Laboratory data

formula & method & saturation magnetostriction [10⁻⁶] \\
\hline
Ni0.35Zn0.65Fe2O4 (polycrystal, 298 K) & experiment & -5 \\
Ni (along [100], 298 K) & experiment & -55 \\